Values from experiment

[measured] CsBr (elastic): Debye temperature = 136 K
[measured] Ne (solid, low-temperature value): Debye temperature = 75 K
[measured] Hf (high-temperature value, from half the Debye temperature up to it, calorimetric): Debye temperature = 210 K
[measured] NaCl (from low-temperature specific heat, calorimetric): Debye temperature = 308 K
[measured] UAl3 (powder, compacted powder, from low-temperature T^3 term, calorimetric): Debye temperature = 378 K
[measured] TiB2 (low temperature, acoustic modes only convention, calorimetric): Debye temperature = 820 K
[measured] Si (calorimetric, 0 K): Debye temperature = 647 K
[measured] Li (at T about half the Debye temperature, calorimetric): Debye temperature = 430 K
[measured] Bi (mostly from low-temperature calorimetry): Debye temperature = 119 K
[measured] SrF2 (approximate high-temperature limit, calorimetric): Debye temperature = 418 K
[measured] Zn (fit to specific heat at temperatures near the Debye temperature, calorimetric): Debye temperature = 240 K
[measured] Ba (elastic): Debye temperature = 97 K
[measured] Sc (calorimetric, 293 K): Debye temperature = 310 K
[measured] Zn: Debye temperature = 213 K
[measured] NaCl (from elastic data, averaged over directions, elastic, 10 K): Debye temperature = 320 K
[measured] MgSiO3 (R-3, ilmenite, from room-temperature mean sound velocity, elastic): Debye temperature = 943 K
[measured] LiF: Debye temperature = 620 K
[measured] CaMnO3 (from fit to heat capacity near 200 K, calorimetric): Debye temperature = 648 K
[measured] Hf (low-temperature value): Debye temperature = 252 K
[measured] Ti4AlN2.9 (413 MAX phase, elastic): Debye temperature = 762 K
[measured] Sn (tetragonal, calorimetric): Debye temperature = 140 K
[measured] Cr0.95V0.05 (Im-3m, bcc, low-temperature limit, calorimetric): Debye temperature = 600 K
[measured] Cu (calculated from measured single-crystal elastic constants, elastic): Debye temperature = 342 K
[measured] NaBr (Fm-3m, NaCl structure, from room-temperature elastic constants, elastic, 298 K): Debye temperature = 224 K